Experiment gives Mg2SiO4 (spinel, 298 K) a formation enthalpy of -513.3 kcal/mol.